formula & method & solid solubility [per cm³] \\
\hline
Ge (for Ni, 1073 K) & experiment & 1.5e+15 \\
InP (film, electrically active Fe, saturated during MOCVD growth, for Fe, 923 K) & experiment & 7e+16 \\